Experimental results

[lab-measured] Y3Ga5O12 (Ia-3d, (111) face, garnet, 0.5% Nd-doped): Vickers hardness = 1500 kgf/mm²
[lab-measured] Pd77.5Cu6Si16.5 (amorphous): Vickers hardness = 470 kgf/mm²
[lab-measured] TiC (Fm-3m, NaCl type, sintered, indicative value): Vickers hardness = 3200 kgf/mm²
[lab-measured] Mg24Dy5 (second-phase crystals in Mg alloy, 623 K): Vickers hardness = 90 kgf/mm²
[lab-measured] Ca2Al2SiO7 (gehlenite): Vickers hardness = 1200 kgf/mm²
[lab-measured] Ni67.5Al20Cr12.5 (Pm-3m, polycrystal, L12 (γ'), rapidly quenched from melt, as-quenched): Vickers hardness = 375 kgf/mm²
[lab-measured] ThO2 (ceramic, 97.5% dense, 1143 g load, 2073 K): Vickers hardness = 44 kgf/mm²
[lab-measured] Rh (573 K): Vickers hardness = 108 kgf/mm²
[lab-measured] Al (unstrained surface): Vickers hardness = 30 kgf/mm²
[lab-measured] Cu2S (chalcocite, mean of range 58-98, natural mineral): Vickers hardness = 74 kgf/mm²
[lab-measured] Mo2C (close-packed hexagonal metal lattice): Vickers hardness = 1480 kgf/mm²
[lab-measured] Al2O3 (corundum, grinding-media material): Vickers hardness = 1750 kgf/mm²
[lab-measured] Ti72.0Fe18.9Cr7.1Ni2.0 (Im-3m, β-Ti, bcc, layer in diffusion bond): Vickers hardness = 570 kgf/mm²
[lab-measured] Tb ((0001) face, basal plane): Vickers hardness = 80 kgf/mm²
[lab-measured] Zr0.8Tm0.2O1.9 (Fm-3m, polycrystal, cubic fluorite, arc-melted, 50 g load, nominal composition): Vickers hardness = 1500 kgf/mm²
[lab-measured] SiC: Vickers hardness = 2580 kgf/mm²